{"formula": "BeO (alpha, 298.15 K)", "source": "experimental", "standard entropy [J/(mol K)]": 14}
{"formula": "NaAlSiO4 (nepheline, 298 K)", "source": "experimental", "standard entropy [J/(mol K)]": 124}